Reported measurements

In the laboratory, SrCu2O2 (direct) shows a band gap of 3.3 eV. According to lab measurements, InAs (77 K) has a band gap of 0.4 eV. According to lab measurements, BP has a band gap of 2.1 eV. In the laboratory, Ga2O3 (β, stated as direct) shows a band gap of 4.9 eV. In the laboratory, ZnO (film, n+ window layer) shows a band gap of 3.2 eV. In the laboratory, ZnTe (zincblende, direct) shows a band gap of 2.4 eV. According to lab measurements, CsZnDyTe3 (orthorhombic, approximate) has a band gap of 2.1 eV. According to lab measurements, AlSb (indirect, 0 K) has a band gap of 1.7 eV. In the laboratory, CeO2 shows a band gap of 2.9 eV. In the laboratory, ZnO (film, polycrystalline TCO film) shows a band gap of 3.4 eV. In the laboratory, In2O3 (cubic) shows a band gap of 2.8 eV. In the laboratory, Ga0.514In0.486P (film, direct, disordered alloy, PL peak energy, photoluminescence peak, 298 K) shows a band gap of 1.9 eV. According to lab measurements, InAs (F-43m, zincblende, direct, cryogenic temperature) has a band gap of 0.4 eV. In the laboratory, PbS (low temperature) shows a band gap of 0.3 eV. In the laboratory, CsI (Pm-3m, CsCl structure) shows a band gap of 6.2 eV. In the laboratory, Cu3SbS4 (famatinite, 298 K) shows a band gap of 0.7 eV.